{"formula": "Co0.8Fe2.2O4 (K1, 77 K)", "source": "lab-measured", "magnetic anisotropy constant [MJ/m³]": 0.44}
{"formula": "Ti0.18Fe2.82O4 (K1, 200 K)", "source": "lab-measured", "magnetic anisotropy constant [MJ/m³]": -0.025}
{"formula": "Y3Fe4.97Co0.03O12 (garnet, 293 K)", "source": "lab-measured", "magnetic anisotropy constant [MJ/m³]": 0.0015}
{"formula": "Y3Fe5O12 (K1, doped with 0.58 wt% Ru, no Zn, 295 K)", "source": "lab-measured", "magnetic anisotropy constant [MJ/m³]": 0.0011}
{"formula": "BaFe12O19 (hexagonal, uniaxial Ku1)", "source": "lab-measured", "magnetic anisotropy constant [MJ/m³]": 0.32}
{"formula": "MnFe2O4 (cubic, K1, 298 K)", "source": "lab-measured", "magnetic anisotropy constant [MJ/m³]": -0.0038}
{"formula": "Fe2.69Ti0.31O4 (80 K)", "source": "lab-measured", "magnetic anisotropy constant [MJ/m³]": -0.001}
{"formula": "Y2.35Eu0.65Ga1.2Fe3.8O12 (film, uniaxial Ku of [111] epitaxial film, not cubic K1; nominal composition)", "source": "lab-measured", "magnetic anisotropy constant [MJ/m³]": 0.0009}
{"formula": "Ni49.5Fe14.5Mn4.0Ga26.0Co6.0 (uniaxial constant Ku, 298 K)", "source": "lab-measured", "magnetic anisotropy constant [MJ/m³]": -0.16}
{"formula": "Mn0.31Zn0.39Fe2.3O4 (200 K)", "source": "lab-measured", "magnetic anisotropy constant [MJ/m³]": -0.0082}
{"formula": "Mn0.1Fe2.9O4 (90 K)", "source": "lab-measured", "magnetic anisotropy constant [MJ/m³]": -0.006}
{"formula": "Y2Fe14B", "source": "lab-measured", "magnetic anisotropy constant [MJ/m³]": 0.8}
{"formula": "Zn0.3Fe2.7O4 (90 K)", "source": "lab-measured", "magnetic anisotropy constant [MJ/m³]": -0.023}
{"formula": "Ni (cubic K1, 298 K)", "source": "lab-measured", "magnetic anisotropy constant [MJ/m³]": -0.0045}
{"formula": "Mn2Ga (I4/mmm, film, D0_22, uniaxial Ku from Ms and anisotropy field, 298 K)", "source": "lab-measured", "magnetic anisotropy constant [MJ/m³]": 2.4}
{"formula": "Sm2Fe17N3 (slightly nitrogen-deficient, N3-delta, 453 K)", "source": "lab-measured", "magnetic anisotropy constant [MJ/m³]": 5.8}
{"formula": "Ni80Fe20", "source": "lab-measured", "magnetic anisotropy constant [MJ/m³]": 0.00015}
{"formula": "SmCo2Fe2B (K1, 300 K)", "source": "lab-measured", "magnetic anisotropy constant [MJ/m³]": 15}
{"formula": "Ni0.7Co0.004Fe2.2O4 (77 K)", "source": "lab-measured", "magnetic anisotropy constant [MJ/m³]": -0.02}
{"formula": "NiFe2O4 (K1, 293 K)", "source": "lab-measured", "magnetic anisotropy constant [MJ/m³]": -0.0067}
{"formula": "Gd2Co17 (R-3m, Th2Zn17 type, K1, 298 K)", "source": "lab-measured", "magnetic anisotropy constant [MJ/m³]": -0.27}
{"formula": "Y1Gd0.9Tm1.1Ga0.75Fe4.25O12 (film, uniaxial Ku of [111] epitaxial film, not cubic K1; nominal composition)", "source": "lab-measured", "magnetic anisotropy constant [MJ/m³]": 0.00088}
{"formula": "Co1.1Fe1.9O4 (K1, 293 K)", "source": "lab-measured", "magnetic anisotropy constant [MJ/m³]": 0.18}
{"formula": "Ni0.5Zn0.5Fe2O4 (Fd-3m, spinel)", "source": "lab-measured", "magnetic anisotropy constant [MJ/m³]": -0.0017}